Experimental results

## NaCl (limit T to 0 K, elastic, 0 K)
Lab-measured results
Debye temperature: 321.9 K